Reported measurements

Task: give the experimental result for Ba3NNa5 (293 K).
Answer: unit cell a = 11.897 Å, b = 7.056 Å, c = 17.801 Å